GaAs (approximate, semi-insulating) | experimental | linear thermal expansion coefficient 6 10⁻⁶/K
Cr3B4 (1300 to 2300 K) | experimental | linear thermal expansion coefficient 12 10⁻⁶/K
Mn (γ, 1400 K) | experimental | linear thermal expansion coefficient 48 10⁻⁶/K
ZrSiO4 (I41/amd, zircon, 293 to 1273 K) | experimental | linear thermal expansion coefficient 4.5 10⁻⁶/K
ErBi (300 K) | experimental | linear thermal expansion coefficient 11 10⁻⁶/K
Be2SiO4 (phenacite, 298 to 1273 K) | experimental | linear thermal expansion coefficient 6.4 10⁻⁶/K
Co0.969Mo0.031 (well annealed, 5 wt% Mo, provisional values, 400 K) | experimental | linear thermal expansion coefficient 10 10⁻⁶/K
TiB2 (P6/mmm, AlB2 type) | experimental | linear thermal expansion coefficient 6.4 10⁻⁶/K